compound	standard entropy (experimental) [J/(mol K)]
UN	62.34
BiCl3 (298 K)	190
Ca4Al2Cl2(OH)12(H2O)4 (AFm, 298 K)	731
MnCl2 (CdCl2 type, 298 K)	118.2
BaMoO4 (precipitated)	142
I2 (orthorhombic)	116
TlCl (Pm-3m, CsCl type, 298 K)	113
SnSe2 (298 K)	118
CrF2 (monoclinic)	84
Cs2SeO4 (derived from Gibbs energy and enthalpy, 298.15 K)	220.71
NaBH4 (I)	104.7
LiAlSiO4 (eucryptite, 298.15 K)	103.8